Measured properties

| formula | bond length [Å], measured |
|---|---|
| NbSnS2 (P63/mmc, powder, for Sn-S) | 2.78 |